{"formula": "Si (at 450 nm)", "source": "experimental", "extinction coefficient": 0.07}
{"formula": "Au (at 1000 nm)", "source": "experimental", "extinction coefficient": 6.71}
{"formula": "WSi2 (I4/mmm, at 193.7 nm, C11b, in the basal plane)", "source": "experimental", "extinction coefficient": 2.702}
{"formula": "TiO2 (film, at 515 nm, evaporated from Ti, ionized oxygen, absorption only)", "source": "experimental", "extinction coefficient": 0.0011}
{"formula": "Cr3Si (film, at 399.9 nm, polycrystalline film)", "source": "experimental", "extinction coefficient": 0.943}
{"formula": "Si (at 632 nm, 298 K)", "source": "experimental", "extinction coefficient": 0.019}
{"formula": "Al (at 206.6 nm, 298 K)", "source": "experimental", "extinction coefficient": 2.39}
{"formula": "MoS2 (monolayer, at 590 nm)", "source": "experimental", "extinction coefficient": 0.93971}
{"formula": "Na (at 2250 nm, bulk, measured behind NaCl)", "source": "experimental", "extinction coefficient": 11.6}
{"formula": "Cr (film, at 500 nm)", "source": "experimental", "extinction coefficient": 4.45}
{"formula": "Pb (film, at 10000 nm, 78 K)", "source": "experimental", "extinction coefficient": 54.4}
{"formula": "Cu (film, at 1000 nm, evaporated mirror coating)", "source": "experimental", "extinction coefficient": 6.272}
{"formula": "Cu (at 405 nm, bulk copper)", "source": "experimental", "extinction coefficient": 2.289}
{"formula": "InAs (at 43480 nm)", "source": "experimental", "extinction coefficient": 5.36}
{"formula": "PbS (at 83.77 nm)", "source": "experimental", "extinction coefficient": 0.538}
{"formula": "Ti (at 600 nm)", "source": "experimental", "extinction coefficient": 2.69}